Experiment gives KTeF5 (Pbcm, axial bond, shortest, for Te-F) a bond length of 1.862 Å.
Experiments find that Mg2SiO4 (Pnma, forsterite, mean over Mg(1) octahedron, for Mg-O, 1323 K) has a bond length of 2.125 Å.
Experiments find that NaAlSi3O8 (high albite, shortest cation-oxygen distance, for Na-O) has a bond length of 2.348 Å.
Experiments find that Nb3I8 (β, within Nb3 cluster, for Nb-Nb) has a bond length of 3 Å.
Experiment gives Ni(NH3)3(NCS)2 (mean metal-ammonia distance, for Ni-N) a bond length of 2.07 Å.
Experiment gives BaVS3 (BaNiO3 type, metal-metal distance along chain of face-sharing octahedra, for V-V) a bond length of 2.81 Å.
Experiments find that Pr2Si2O7 (P21/c, G-type, mean terminal bond, Si(2) tetrahedron, for Si-O) has a bond length of 1.578 Å.
Experiments find that AlN (P63mc, wurtzite, bonds not along c, for Al-N) has a bond length of 1.885 Å.
Experiment gives Fe3(SO4)4(H2O)14 (P-1, roemerite, Fe(2)-O(13), Fe3+ site, water oxygen, for Fe-O) a bond length of 2.035 Å.
Experiments find that Cs7O (P-6m2, mean, Cs coordinated by one O, for Cs-O) has a bond length of 2.73 Å.
Experiment gives Li2SO4(H2O) (mean over LiO4 tetrahedron, second Li site, for Li-O) a bond length of 1.935 Å.
Experiment gives P(CN)3 (for P-C) a bond length of 1.8 Å.
Experiment gives In4Te3 (within In3 units, for In-In) a bond length of 2.79 Å.
Experiments find that Ni3P (I-4, schreibersite-type tetragonal, shortest Ni-P distance, Ni(III) site, for Ni-P, 298 K) has a bond length of 2.214 Å.
Experiments find that AuAg3Te2 (petzite, shortest, for Ag-Ag) has a bond length of 3.1 Å.
Experiment gives Ca2SiO4 (Pnma, olivine, mean over both octahedral metal sites, for Ca-O, 297 K) a bond length of 2.391 Å.